Measurements on Sr0.75Ba0.25Nb2O6 (at 633 nm, tetragonal (4mm), r13, unclamped) yield a Pockels coefficient of 67 pm/V.
By experiment, one obtains for LiNbO3 (at 633 nm, trigonal 3m, r22, clamped (high frequency)) a Pockels coefficient of 3.4 pm/V.
By experiment, one obtains for LiTaO3 (r33, 303 K) a Pockels coefficient of 30.3 pm/V.
Measurements on NH4H2PO4 (at 546.1 nm, r41, 293 K) yield a Pockels coefficient of 24.5 pm/V.
By experiment, one obtains for ZnTe (r41) a Pockels coefficient of 4.3 pm/V.
By experiment, one obtains for ZnTe (longitudinal effect) a Pockels coefficient of 4.3 pm/V.
By experiment, one obtains for CuBr (at 525 nm, zincblende, r41, unclamped) a Pockels coefficient of 0.85 pm/V.
By experiment, one obtains for LiNbO3 (trigonal (3m), r33, high frequency (clamped)) a Pockels coefficient of 30.8 pm/V.
Measurements on GaAs (F-43m, zincblende, r41, derived from absolute Raman efficiencies) yield a Pockels coefficient of 1.5 pm/V.
By experiment, one obtains for LiTaO3 (at 630 nm, r13) a Pockels coefficient of 6.9 pm/V.
By experiment, one obtains for GaP (F-43m, zincblende, r41, clamped) a Pockels coefficient of 1.06 pm/V.
By experiment, one obtains for KH2PO4 (r63, clamped, 298 K) a Pockels coefficient of 9 pm/V.
By experiment, one obtains for BaTiO3 (at 633 nm, tetragonal 4mm, rc = r33 - (no/ne)^3 r13, clamped) a Pockels coefficient of 19 pm/V.
By experiment, one obtains for GaAs (at 1500 nm, r41, unclamped) a Pockels coefficient of -1.33 pm/V.
Measurements on BaB2O4 (at 632.8 nm, β, r22, unclamped, 298 K) yield a Pockels coefficient of 2.5 pm/V.
By experiment, one obtains for LiNbO3 (at 500 nm, r51) a Pockels coefficient of 30 pm/V.
By experiment, one obtains for Pb0.92La0.08(Zr0.65Ti0.35)0.98O3 (ceramic, effective r_c = (n3/n1)^3 r33 - r13, unclamped, poled, 3 um grains) a Pockels coefficient of 612 pm/V.
Measurements on LiNbO3 (trigonal (3m), r51, high frequency (clamped)) yield a Pockels coefficient of 28 pm/V.
Measurements on LiNbO3 (at 633 nm, 3m, r51, clamped) yield a Pockels coefficient of 28 pm/V.
Measurements on CsH2AsO4 (tetragonal, r63, unclamped (low frequency)) yield a Pockels coefficient of 18.2 pm/V.
Measurements on LiNbO3 (at 632.8 nm, r33, unclamped, stoichiometric, 298 K) yield a Pockels coefficient of 38.3 pm/V.
By experiment, one obtains for Ba2NaNb5O15 (at 633 nm, orthorhombic mm2, r51, clamped (high frequency)) a Pockels coefficient of 88 pm/V.
By experiment, one obtains for LiTaO3 (at 1152.3 nm, r33, clamped, 298 K) a Pockels coefficient of 26.7 pm/V.
By experiment, one obtains for Bi12SiO20 (at 633 nm, r41, unclamped, absolute value) a Pockels coefficient of 4.1 pm/V.
By experiment, one obtains for InP (at 1306 nm, r41, unclamped) a Pockels coefficient of -1.53 pm/V.
By experiment, one obtains for SiO2 (at 630 nm, r11) a Pockels coefficient of 0.29 pm/V.
By experiment, one obtains for KH2PO4 (r41 = r52) a Pockels coefficient of 8.8 pm/V.
Measurements on LiNbO3 (r33, unclamped (low frequency), 298 K) yield a Pockels coefficient of 32 pm/V.
Measurements on LiTaO3 (r13, clamped) yield a Pockels coefficient of 8.5 pm/V.
Measurements on AgGaSe2 (I-42d, at 1150 nm, chalcopyrite, r63, unclamped) yield a Pockels coefficient of 3.9 pm/V.
By experiment, one obtains for LiNbO3 (at 3390 nm, trigonal 3m, r22, unclamped) a Pockels coefficient of 3.1 pm/V.
Measurements on GaAs (at 1020 nm, r41, clamped) yield a Pockels coefficient of 1.2 pm/V.